Reported measurements

GaAs (F-43m, zincblende, along [100], 300 K) by measurement -> longitudinal speed of sound 4.7 km/s
Al2O3 by measurement -> longitudinal speed of sound 11 km/s
KMgCl3(H2O)6 (polycrystal, carnallite, pore-free evaporite rock, mean value) by measurement -> longitudinal speed of sound 3.7 km/s
LiNbO3 (thickness mode of piezoelectric plate) by measurement -> longitudinal speed of sound 7.4 km/s
CdS (along c) by measurement -> longitudinal speed of sound 4.4 km/s
Y3Al5O12 (Ia-3d, garnet) by measurement -> longitudinal speed of sound 8.6 km/s
CaF2 (Fm-3m, fluorite, Hill average of single-crystal constants, 298 K) by measurement -> longitudinal speed of sound 6.7 km/s
AlAs (approximate, derived from GaAs/AlAs superlattice line frequencies with elastic model, along growth axis) by measurement -> longitudinal speed of sound 5.7 km/s